{"formula": "Zr (Im-3m, polycrystal, β, for Ag, 1224 to 1463 K)", "source": "experimental", "activation energy of diffusion [kJ/mol]": 136.9}
{"formula": "Al2O3 (for Al)", "source": "experimental", "activation energy of diffusion [kJ/mol]": 478}
{"formula": "Ti (polycrystal, β, first (high-Q) term of two-exponential fit, for Sn, 1226 to 1868 K)", "source": "experimental", "activation energy of diffusion [kJ/mol]": 289.7}
{"formula": "Ag (fcc, first term of two-exponential fit, for Ag, 594 to 994 K)", "source": "experimental", "activation energy of diffusion [kJ/mol]": 169.8}
{"formula": "Pd (dilute hydrogen, for H, 533 to 913 K)", "source": "experimental", "activation energy of diffusion [kJ/mol]": 22}
{"formula": "Pu (C2/m, β, for Pu, 409 to 454 K)", "source": "experimental", "activation energy of diffusion [kJ/mol]": 108}
{"formula": "Cu (dilute, for Ni)", "source": "experimental", "activation energy of diffusion [kJ/mol]": 225}
{"formula": "V (bcc, for H)", "source": "experimental", "activation energy of diffusion [kJ/mol]": 5.6}
{"formula": "Cu (Fm-3m, fcc, for H)", "source": "experimental", "activation energy of diffusion [kJ/mol]": 40.8}
{"formula": "Fe0.109Co0.891 (for Co, 1333 to 1583 K)", "source": "experimental", "activation energy of diffusion [kJ/mol]": 234}
{"formula": "Fe (for Sb, 1073 to 1173 K)", "source": "experimental", "activation energy of diffusion [kJ/mol]": 278.8}
{"formula": "Pb0.255Tl0.745 (polycrystal, for Pb, 479 to 596 K)", "source": "experimental", "activation energy of diffusion [kJ/mol]": 112.3}
{"formula": "Fe (γ (fcc), for Ni)", "source": "experimental", "activation energy of diffusion [kJ/mol]": 282.5}
{"formula": "Zr0.9744Sn0.0256 (for Sn, 1273 to 1523 K)", "source": "experimental", "activation energy of diffusion [kJ/mol]": 209}
{"formula": "Co0.499Ni0.501 (chemical interdiffusion, for Ni, 1153 to 1573 K)", "source": "experimental", "activation energy of diffusion [kJ/mol]": 273.4}
{"formula": "Nb (for Nb)", "source": "experimental", "activation energy of diffusion [kJ/mol]": 395}
{"formula": "KCl (for Ag, 470 to 920 K)", "source": "experimental", "activation energy of diffusion [kJ/mol]": 40.6}
{"formula": "Hf (polycrystal, range spans α and β phases, for Cr, 1183 to 2173 K)", "source": "experimental", "activation energy of diffusion [kJ/mol]": 213.9}
{"formula": "Al (self-diffusion, for Al)", "source": "experimental", "activation energy of diffusion [kJ/mol]": 142}
{"formula": "Cu (for Zn, 663 to 1083 K)", "source": "experimental", "activation energy of diffusion [kJ/mol]": 185.1}
{"formula": "Mg2SiO4 (olivine, for Ca, along [001])", "source": "experimental", "activation energy of diffusion [kJ/mol]": 416}
{"formula": "PbS (Fm-3m, halite, for Pb)", "source": "experimental", "activation energy of diffusion [kJ/mol]": 147}
{"formula": "Fe (α, paramagnetic state, magnetic term alpha=0.060, for Ni, 788 to 1160 K)", "source": "experimental", "activation energy of diffusion [kJ/mol]": 268}
{"formula": "Zn (self-diffusion, for Zn)", "source": "experimental", "activation energy of diffusion [kJ/mol]": 90}
{"formula": "Cu (polycrystal, chemical interdiffusion coefficient, for Zn, 1105 to 1223 K)", "source": "experimental", "activation energy of diffusion [kJ/mol]": 196}
{"formula": "Al (0.84 at.% Zn, for Zn, 690 to 730 K)", "source": "experimental", "activation energy of diffusion [kJ/mol]": 116}
{"formula": "Nb (polycrystal, chemical diffusion, 0-5 at.% Zr, for Zr, 2070 to 2370 K)", "source": "experimental", "activation energy of diffusion [kJ/mol]": 349.26}
{"formula": "Tl (alpha, for Ag, along c, 350 to 480 K)", "source": "experimental", "activation energy of diffusion [kJ/mol]": 46.9}
{"formula": "U (for Co, 1056 to 1262 K)", "source": "experimental", "activation energy of diffusion [kJ/mol]": 52.63}
{"formula": "NiO (volume diffusion, for Co)", "source": "experimental", "activation energy of diffusion [kJ/mol]": 227}
{"formula": "Ti (β, high-temperature term of two-exponential fit, for P, 1220 to 1900 K)", "source": "experimental", "activation energy of diffusion [kJ/mol]": 237}
{"formula": "Fe (Im-3m, α (bcc), for Fe)", "source": "experimental", "activation energy of diffusion [kJ/mol]": 249.8}